Reported measurements

MgO (Fm-3m, rock-salt) | measured | band gap 7.9 eV
GaAs (zincblende) | measured | band gap 1.4 eV
Mg2Sn (Fm-3m, antifluorite, at 0 K, 0 K) | measured | band gap 0.35 eV
BiTeI (P-3m1) | measured | band gap 0.38 eV